## NaF (polycrystal, cubic, isotropic average from single-crystal data, 293 K)
Experimental results
Poisson's ratio: 0.24

## Al2O3 (ceramic, 273 to 1073 K)
Experimental results
Poisson's ratio: 0.28